Values from experiment

composition & method & Schottky defect formation energy [kJ/mol] \\
\hline
NaBr (Fm-3m, sodium chloride structure) & experiment & 203 \\
LiCl & experiment & 212 \\